Laboratory data

Measurements on B5H11 (monoclinic, solid, below its melting point) yield a density of 0.745 g/cm³.

Measurements on HgI2 (given as specific gravity) yield a density of 6.27 g/cm³.

Measurements on Bi0.85Tb0.15FeO3 (ceramic, X-ray density, nominal composition, minor impurity phases present) yield a density of 8.29 g/cm³.

Measurements on U (α, theoretical density, 298 K) yield a density of 19.04 g/cm³.